Reported measurements

Experiment gives NaLi2BO3 (P21/c, calculated from the measured cell) a density of 2.32 g/cm³.
Experiment gives TiCl3 (hexagonal) a density of 2.71 g/cm³.
Experiments find that W (fiber) has a density of 19.3 g/cm³.
Experiments find that Te (crystalline, 293 K) has a density of 6.24 g/cm³.
Experiments find that AgFe2S3 (silberkies, natural mineral, specific gravity) has a density of 4.18 g/cm³.
Experiments find that Pr (β, bcc) has a density of 6.64 g/cm³.
Experiments find that Cs2Hg27 (Cs2Hg27 type, cubic, calculated from X-ray cell) has a density of 12.47 g/cm³.
Experiment gives As (grey, specific gravity, 288 K) a density of 5.73 g/cm³.